Al (peak of optically derived energy loss function) by measurement -> bulk plasmon energy 15.2 eV
Na (film, volume plasmon, from optical measurements) by measurement -> bulk plasmon energy 5.69 eV
Si3N4 (α) by measurement -> bulk plasmon energy 23.7 eV
C (diamond) by measurement -> bulk plasmon energy 34 eV